What is the forbidden gap of OsW? It has none, as it is a metal.

Mo3Os is a metallic conductor, and has no forbidden gap.

The accepted value for the forbidden gap of OsAs2 is 0.9 eV.

The forbidden gap of IrOsY is 0 eV, as it is metallic.

CsOs2O6 is a metal, with no forbidden gap.

The forbidden gap of Os2Y is 0 eV, as it is metallic.